[lab-measured] NbC0.97 (for C, 2500 to 3100 K): diffusion prefactor D0 = 0.11 cm²/s
[lab-measured] FeAl (Pm-3m, B2, approximate composition, for Zn): diffusion prefactor D0 = 120 cm²/s